Q: What unit cell has been measured for In2Te3 (F-43m, sphalerite, high-temperature, 298 K)?
A: a = 6.15 Å.

Q: What unit cell has been measured for Mg2Ce (Fd-3m, C15)?
A: a = 8.72 Å.

Q: What unit cell has been measured for Pt (Fm-3m, fcc, foil)?
A: a = 3.9 Å.

Q: What unit cell has been measured for Li2SrSnS4 (tetragonal)?
A: a = 6.66 Å, c = 7.92 Å.

Task: give the experimental result for NbN0.94 (cubic NbN III).
Answer: unit cell a = 4.38 Å

Q: What unit cell has been measured for Li0.5Al2.5O4 (Fd-3m, spinel)?
A: a = 7.94 Å.

Task: give the experimental result for Cs12P12O36(Te(OH)6)3(H2O)9 (R-3).
Answer: unit cell a = 28.07 Å, c = 16.89 Å

Q: What unit cell has been measured for Na2Ca4Al10Si26O72(H2O)28 (stilbite, typical composition)?
A: a = 13.64 Å, b = 18.24 Å, c = 11.27 Å.

Q: What unit cell has been measured for Zr3Si2 (P4/mbm, U3Si2 type)?
A: a = 7.08 Å, c = 3.71 Å.

Task: give the experimental result for PdO (0% H2O end of hydrated oxide series).
Answer: unit cell a = 3.04 Å, c = 5.33 Å

Q: What unit cell has been measured for TbH3 (hexagonal, H/M 2.9-3.0)?
A: c = 6.66 Å.

Q: What unit cell has been measured for La(OH)2I(H2O)?
A: a = 19.69 Å, b = 4.14 Å, c = 6.29 Å.